Reported measurements

Researchers measured In2Te5 and found that its monoclinic angle β is 92.05 °.
When CaMg2Al(SiAl3O10)(OH)2 (clintonite) is measured, the monoclinic angle β is 100.3 °.
When MgCO3(H2O)5 (lansfordite) is measured, the monoclinic angle β is 101.7 °.
Researchers measured Ca(B(OH)4)2(H2O)2 (hexahydroborite) and found that its monoclinic angle β is 104 °.
Researchers measured KEuSiS4 (monoclinic) and found that its monoclinic angle β is 107.83 °.
When Tl3BiCl6 (steropesite) is measured, the monoclinic angle β is 108.1 °.
When (H3O)(UO2)(SeO4)(HSeO3) (P21/n setting) is measured, the monoclinic angle β is 97.88 °.
When Mg9Si4O16F2 (clinohumite) is measured, the monoclinic angle β is 100.83 °.
Researchers measured Al2Cs6P4 and found that its monoclinic angle β is 100.06 °.
Researchers measured BaCaB2O5 and found that its monoclinic angle β is 117 °.
Researchers measured HfS3 (ZrSe3 type) and found that its monoclinic angle β is 98.4 °.
When Ba2Ce2NaFeTi2Si8O26(OH)(H2O) (joaquinite-(Ce)) is measured, the monoclinic angle β is 109.7 °.
When ZnSO4(H2O) (gunningite) is measured, the monoclinic angle β is 116 °.
Researchers measured LiAlSi4O10 (petalite) and found that its monoclinic angle β is 112.4 °.
When Pb3.3Bi1.8S6 (xilingolite) is measured, the monoclinic angle β is 93 °.
When Er2Co3Ge5 (Lu2Co3Si5 type) is measured, the monoclinic angle β is 91.9 °.
When Pb7As9S20 (rathite III) is measured, the monoclinic angle β is 90 °.
Researchers measured MgAl2(SO4)4(H2O)22 (pickeringite) and found that its monoclinic angle β is 100.3 °.
Researchers measured Ca2(Mg4.6Al1.4)(Si2.5Al5.5)O20(OH)4 (clintonite) and found that its monoclinic angle β is 100.3 °.
When LiKPO3F(H2O) is measured, the monoclinic angle β is 109.55 °.
Researchers measured RuAsTe (arsenopyrite type, 298 K) and found that its monoclinic angle β is 113.5 °.
Researchers measured Na8Mn2(Ge2Se6)2 (monoclinic, 220 K) and found that its monoclinic angle β is 106.68 °.
When Hg3Se2Br2 (monoclinic) is measured, the monoclinic angle β is 89.51 °.
When Zr0.2Fe0.8V1.2Mo0.8O7 (ceramic, monoclinic, 298 K) is measured, the monoclinic angle β is 112.74 °.